[experimental] Ge (crystalline, for Ge-Ge): bond length = 2.43 Å
[experimental] YCo6Ge6 (P6/mmm, for Y-Co): bond length = 3.2 Å
[experimental] Mg2NF (L-Mg2NF (lower-pressure form), shorter Mg-F contacts; third F at 2.8 A, for Mg-F): bond length = 2.1 Å
[experimental] NaCrSi2O6 (kosmochlor, mean of six, M1 site, for Cr-O): bond length = 2.001 Å
[experimental] PbMo6S8 (R-3, Chevrel phase, average of four intracluster distances, for Mo-S): bond length = 2.454 Å
[experimental] RbMnCl3(H2O)2 (α, mean Rb-Cl distance, for Rb-Cl): bond length = 3.48 Å
[experimental] Ag (for Ag-Ag, 298 K): bond length = 2.889 Å
[experimental] SrCl2 (CaF2 type, for Sr-Cl): bond length = 3.021 Å
[experimental] Ag2PbO2 (C2/c, shorter of two distances, for Ag-O): bond length = 2.08 Å
[experimental] AmOCl (P4/nmm, PbFCl type, four M-O bonds, for Am-O): bond length = 2.34 Å
[experimental] PrBa2Cu3O7 (orthorhombic, Cu(2)-O(1) bond, for Cu-O): bond length = 2.2465 Å
[experimental] Fe2SiO4 (gamma, cation-oxygen distance, six-fold site mean, for Fe-O): bond length = 2.137 Å
[experimental] CaNi(CN)4(H2O)5 (C2-N2, within cyanide, for C-N): bond length = 1.152 Å
[experimental] MgFe6Ge6 (P6/mmm, for Fe-Fe): bond length = 2.53 Å
[experimental] Ga2O3 (C2/m, four-coordinate Ga to three-coordinate O, for Ga-O): bond length = 1.833 Å
[experimental] H2SO4 (shorter of the listed distances for this pair, for S-O): bond length = 1.426 Å